{"formula": "Nb (bcc, divacancy term of two-exponential fit, for Nb)", "source": "experimental", "activation energy of diffusion [kJ/mol]": 438}
{"formula": "Mg (P63/mmc, hcp, self-diffusion, for Mg, along c)", "source": "experimental", "activation energy of diffusion [kJ/mol]": 135}
{"formula": "Cu0.988In0.012 (polycrystal, for Cu, 1005 to 1145 K)", "source": "experimental", "activation energy of diffusion [kJ/mol]": 200}
{"formula": "Ti (β (bcc), single straight line through curved Arrhenius plot, for Ti)", "source": "experimental", "activation energy of diffusion [kJ/mol]": 152}
{"formula": "Nb (Im-3m, bcc, for Nb)", "source": "experimental", "activation energy of diffusion [kJ/mol]": 401}
{"formula": "C (Fd-3m, diamond, 3He, industrial diamond, for He)", "source": "experimental", "activation energy of diffusion [kJ/mol]": 150}
{"formula": "Hf (P63/mmc, α, hcp, self-diffusion, for Hf, in the basal plane)", "source": "experimental", "activation energy of diffusion [kJ/mol]": 349}
{"formula": "Zr (β, chemical diffusion, solid solution range, for O, 1322 to 1473 K)", "source": "experimental", "activation energy of diffusion [kJ/mol]": 171.7}
{"formula": "MgO (for Ca, 2123 to 2673 K)", "source": "experimental", "activation energy of diffusion [kJ/mol]": 308.87}
{"formula": "Co0.599Ni0.401 (chemical interdiffusion, for Ni, 1153 to 1573 K)", "source": "experimental", "activation energy of diffusion [kJ/mol]": 289.7}
{"formula": "Au (for Ag, 700 to 1000 K)", "source": "experimental", "activation energy of diffusion [kJ/mol]": 168}
{"formula": "Nb0.10Ti0.90 (polycrystal, for Nb, 1123 to 1573 K)", "source": "experimental", "activation energy of diffusion [kJ/mol]": 151.1}
{"formula": "Cr0.27Fe0.73 (for Fe, 1313 to 1673 K)", "source": "experimental", "activation energy of diffusion [kJ/mol]": 211}
{"formula": "U0.27Zr0.73 (polycrystal, for Zr, 1173 to 1338 K)", "source": "experimental", "activation energy of diffusion [kJ/mol]": 190.5}
{"formula": "Cd (P63/mmc, hcp, for Cd, along c)", "source": "experimental", "activation energy of diffusion [kJ/mol]": 78.1}
{"formula": "Cu0.454Ni0.546 (polycrystal, for Cu, 1258 to 1483 K)", "source": "experimental", "activation energy of diffusion [kJ/mol]": 252.5}
{"formula": "Ni (for Fe, 1478 to 1668 K)", "source": "experimental", "activation energy of diffusion [kJ/mol]": 268.8}
{"formula": "Al (for Au, 642 to 928 K)", "source": "experimental", "activation energy of diffusion [kJ/mol]": 116.4}
{"formula": "Cu0.747Zn0.253 (chemical interdiffusion, for Zn, 1043 to 1193 K)", "source": "experimental", "activation energy of diffusion [kJ/mol]": 136}
{"formula": "In (for Ag, 298 to 413 K)", "source": "experimental", "activation energy of diffusion [kJ/mol]": 53.6}
{"formula": "Al (for Li)", "source": "experimental", "activation energy of diffusion [kJ/mol]": 138}
{"formula": "Mo0.176W0.824 (chemical interdiffusion, composition converted from wt%, for W, 2273 to 2773 K)", "source": "experimental", "activation energy of diffusion [kJ/mol]": 422}
{"formula": "U (Im-3m, γ (bcc), for C)", "source": "experimental", "activation energy of diffusion [kJ/mol]": 123}
{"formula": "Cu (polycrystal, for Sn, 953 to 1183 K)", "source": "experimental", "activation energy of diffusion [kJ/mol]": 188}
{"formula": "Fe (fcc, for Fe)", "source": "experimental", "activation energy of diffusion [kJ/mol]": 286}
{"formula": "Y2O3 (C-type, self-diffusion, for Y)", "source": "experimental", "activation energy of diffusion [kJ/mol]": 301}
{"formula": "Cu0.983Sn0.017 (polycrystal, for Cu, 1005 to 1145 K)", "source": "experimental", "activation energy of diffusion [kJ/mol]": 170}
{"formula": "Fe (γ (fcc), for Mn)", "source": "experimental", "activation energy of diffusion [kJ/mol]": 276}
{"formula": "CaO (for Ca)", "source": "experimental", "activation energy of diffusion [kJ/mol]": 322.17}
{"formula": "W (for Mo)", "source": "experimental", "activation energy of diffusion [kJ/mol]": 460}
{"formula": "Mo (Im-3m, bcc, for O)", "source": "experimental", "activation energy of diffusion [kJ/mol]": 105}
{"formula": "Tl (Im-3m, β, for Tl, 510 to 550 K)", "source": "experimental", "activation energy of diffusion [kJ/mol]": 80.2}